Sb2Os's band gap is about 0.2 eV.

What is the band gap of Os4Al13? It has none, as it is a metal.